Values from experiment

NH4Ag(NO3)2 (incongruent) by measurement -> melting point 109.6 °C
AlCl3 (under 2.5 atm) by measurement -> melting point 192 °C
Ta (cubic) by measurement -> melting point 3017 °C
Ta2N (hexagonal) by measurement -> melting point 3000 °C
Au0.95Cu0.05 (solidus, on cooling) by measurement -> melting point 1011 °C
K2Co2(SO4)3 by measurement -> melting point 739 °C
Ti by measurement -> melting point 1663 °C
PbSO4 (orthorhombic) by measurement -> melting point 1084 °C
Ag2Te by measurement -> melting point 957 °C
In2Te3 by measurement -> melting point 665 °C
Nb2C (incongruent, peritectic) by measurement -> melting point 3080 °C
Tc by measurement -> melting point 2140 °C